In the laboratory, MnF2 (P42/mnm, rutile) shows a unit cell of a = 4.87 Å, c = 3.28 Å.
In the laboratory, Nb6C5 (δ') shows a unit cell of a = 5.447 Å, b = 9.435 Å, c = 5.447 Å.
According to lab measurements, Cu2O (Pn-3m, cuprite) has a unit cell of a = 4.269 Å.
According to lab measurements, BaCeO3 (perovskite (E2_1), indexed as cubic perovskite type) has a unit cell of a = 4.39 Å.
In the laboratory, TaS2 (hexagonal, two-layer) shows a unit cell of a = 3.31 Å, c = 12.1 Å.
In the laboratory, LaP5O14 (type I) shows a unit cell of a = 13.18 Å, b = 9.112 Å, c = 8.82 Å.
According to lab measurements, Ni2SiO4 (olivine type) has a unit cell of a = 4.71 Å, b = 10.12 Å, c = 5.92 Å.
In the laboratory, Rh2B (Rh2Ge type) shows a unit cell of a = 5.42 Å, b = 3.98 Å.